Laboratory data

[measured] BiF5 (tetragonal): melting point = 151.4 °C
[measured] LiF (Fm-3m, rocksalt): melting point = 842 °C
[measured] Ti0.55C0.45 (maximum melting point, at 45 at.% C): melting point = 3070 °C
[measured] TiN (fcc metal lattice): melting point = 2950 °C
[measured] Li2MoO4: melting point = 703 °C
[measured] CaSO4: melting point = 1447 °C
[measured] CdTe (F-43m, zincblende): melting point = 1098 °C
[measured] Cr3Si: melting point = 1730 °C